CdTe (polished on cloth, 293 K) was studied experimentally, and its zone-centre TO phonon equals 139 cm⁻¹.
LiF (low temperature) was studied experimentally, and its zone-centre TO phonon equals 318 cm⁻¹.
As measured, GaN (wurtzite, A1) is found to have a zone-centre TO phonon of 532.5 cm⁻¹.
MgO was studied experimentally, and its zone-centre TO phonon equals 408 cm⁻¹.
Ca0.30Sr0.70F2 (Fm-3m, fluorite) was studied experimentally, and its zone-centre TO phonon equals 231 cm⁻¹.
As measured, NaI (Fm-3m, film, NaCl structure, 290 K) is found to have a zone-centre TO phonon of 115.2 cm⁻¹.
Hg0.716Cd0.284Te (F-43m, film, zincblende, HgTe-like mode, 4.2 to 120 K) was studied experimentally, and its zone-centre TO phonon equals 118 cm⁻¹.
GaSb (F-43m, zincblende, 4 K) was studied experimentally, and its zone-centre TO phonon equals 231 cm⁻¹.
As measured, ZnS (cubic, 300 K) is found to have a zone-centre TO phonon of 274 cm⁻¹.
As measured, CdS0.27Se0.73 (A1, upper of two modes, along c) is found to have a zone-centre TO phonon of 256 cm⁻¹.
As measured, Si (film, microcrystalline film, hot-wire CVD) is found to have a zone-centre TO phonon of 520 cm⁻¹.
As measured, SiC (F-43m, 3C, 298 K) is found to have a zone-centre TO phonon of 796.2 cm⁻¹.
As measured, Cd0.6Zn0.4Te (CdTe-like mode, 300 K) is found to have a zone-centre TO phonon of 152.2 cm⁻¹.
As measured, AlSb is found to have a zone-centre TO phonon of 318 cm⁻¹.
As measured, Si (Fd-3m, diamond structure, Raman line, low temperature) is found to have a zone-centre TO phonon of 519 cm⁻¹.
AlSb was studied experimentally, and its zone-centre TO phonon equals 323 cm⁻¹.
CdTe0.94Se0.06 (main mode of mixed crystal, 293 K) was studied experimentally, and its zone-centre TO phonon equals 140.5 cm⁻¹.
As measured, InN (P63mc, film, 7.5e+18 carriers per cm³, wurtzite, E1, in the basal plane) is found to have a zone-centre TO phonon of 477.1 cm⁻¹.
As measured, SiC (F-43m, film, 3C, as-grown 12.8 um epilayer on Si (001), biaxially strained, approximate, 298 K) is found to have a zone-centre TO phonon of 796 cm⁻¹.